Values from experiment

Fe3O4 (magnetite) was studied experimentally, and its Curie temperature equals 555 °C.
As measured, (MnO)26(ZnO)24(Fe2O3)50 (polycrystal) is found to have a Curie temperature of 96 °C.
Co0.967Ti0.033 (α) was studied experimentally, and its Curie temperature equals 1100 °C.
As measured, Fe0.522Ni0.478 is found to have a Curie temperature of 480 °C.
BaFe12O19 (stated for hard ferrites generally) was studied experimentally, and its Curie temperature equals 450 °C.
Eu0.6Y2.4Fe3.7Ga1.3O12 (film, ferrimagnetic garnet, listed as Neel temperature) was studied experimentally, and its Curie temperature equals 123 °C.
As measured, Fe2O3 (powder, γ) is found to have a Curie temperature of 675 °C.
MnBi (film, polycrystalline film) was studied experimentally, and its Curie temperature equals 360 °C.
As measured, (MnO)35.5(ZnO)15(Fe2O3)49.5 (polycrystal) is found to have a Curie temperature of 194 °C.
Ba2Mn2Fe12O22 (Y-type hexaferrite) was studied experimentally, and its Curie temperature equals 290 °C.
MnBi (film, hexagonal structure) was studied experimentally, and its Curie temperature equals 360 °C.
Fe (α (ferrite, bcc), ferrite in the Fe-C system, at most 0.02% C) was studied experimentally, and its Curie temperature equals 768 °C.